Measured properties

As measured, NbTe4 (tetragonal, subcell of a 2a x 2b x 3c supercell) is found to have a unit cell of a = 6.496 Å, c = 6.823 Å.

Zr2PdH1.94 (I4/mmm, MoSi2 type) was studied experimentally, and its unit cell equals a = 3.337 Å, c = 11.582 Å.

As measured, BaTiO3 (single lattice constant, treated as cubic, 298 K) is found to have a unit cell of a = 4.004 Å.

CuY3GeS7 (hexagonal) was studied experimentally, and its unit cell equals a = 9.835 Å, c = 5.765 Å.

Ti0.45Rh0.55 (NbRu type) was studied experimentally, and its unit cell equals a = 4.15 Å, b = 4.111 Å, c = 3.4 Å.

SiO2 (RUB-10 (RUT), porosil framework, may contain organic template) was studied experimentally, and its unit cell equals a = 13.1 Å, b = 12.9 Å, c = 12.4 Å.

As measured, Pu (γ, 483 K) is found to have a unit cell of a = 3.16 Å, b = 5.762 Å.

As measured, Na2B(OH)4Cl (P4/nmm, teepleite) is found to have a unit cell of a = 7.26 Å, c = 4.85 Å.

IrSbTe (pyrite type, ordered, 298 K) was studied experimentally, and its unit cell equals a = 6.397 Å.

KTa2O5F (tetragonal) was studied experimentally, and its unit cell equals a = 12.569 Å, c = 3.961 Å.

YAl3(BO3)4 (Nd-doped) was studied experimentally, and its unit cell equals a = 9.293 Å, b = 9.293 Å, c = 7.245 Å.

As measured, CaMnSiO4 (olivine, 298 K) is found to have a unit cell of a = 4.944 Å, b = 11.19 Å, c = 6.529 Å.

Li0.9770Al0.0167Fe0.9865PO4 (powder, olivine, Al-doped, trace Cr, carbon-coated) was studied experimentally, and its unit cell equals a = 10.316 Å, b = 6.012 Å, c = 4.69 Å.

ErMnO3 (orthorhombic, prepared at high pressure) was studied experimentally, and its unit cell equals a = 5.24 Å, b = 5.82 Å, c = 7.335 Å.

Sn2F3BF4 was studied experimentally, and its unit cell equals a = 5.395 Å, b = 8.978 Å, c = 14.894 Å.

In2S3 (α, cubic defect spinel) was studied experimentally, and its unit cell equals a = 10.774 Å.

As measured, Cs4Co3F10 is found to have a unit cell of a = 6.214 Å, b = 14.513 Å, c = 13.892 Å.

(ZrO2)0.8448(Y2O3)0.1552 (cubic, yttria-stabilized) was studied experimentally, and its unit cell equals a = 5.153 Å.

GeS2 (I-42d, II) was studied experimentally, and its unit cell equals a = 5.48 Å, c = 9.14 Å.

Ca0.90Sr0.10RuO3 (polycrystal, nominal composition, minor RuO2 second phase, 298 K) was studied experimentally, and its unit cell equals a = 5.524 Å.

KHSi2O5 (orthorhombic) was studied experimentally, and its unit cell equals a = 8.15 Å, b = 12.54 Å, c = 4.76 Å.

Se (β-monoclinic) was studied experimentally, and its unit cell equals a = 12.85 Å, b = 8.07 Å, c = 9.31 Å.

Ti2Co (cubic) was studied experimentally, and its unit cell equals a = 11.283 Å.

As measured, NaCrO2 (O3) is found to have a unit cell of a = 2.96 Å, c = 15.94 Å.

Tl4SnS3 (P4/ncc) was studied experimentally, and its unit cell equals a = 8.305 Å, c = 12.647 Å.

As measured, Ag8SnSe6 (orthorhombic) is found to have a unit cell of a = 7.913 Å.

YB4 (P4/mbm, tetragonal D1e) was studied experimentally, and its unit cell equals a = 7.09 Å, c = 4.01 Å.

PbSe (cubic) was studied experimentally, and its unit cell equals a = 6.14 Å.

ZnFeMnO4 (Fd-3m, cubic spinel, 298 K) was studied experimentally, and its unit cell equals a = 8.494 Å.

As measured, Ca4(PO4)2O (monoclinic) is found to have a unit cell of a = 9.462 Å, b = 11.965 Å, c = 7.023 Å.

As measured, TiCl3 (α) is found to have a unit cell of a = 6.16 Å.

(PbS)1.13TaS2 (orthorhombic misfit layer, PbS sublattice) was studied experimentally, and its unit cell equals a = 5.803 Å.